Reported measurements

According to lab measurements, Mn (at 245 nm) has a refractive index of 0.83.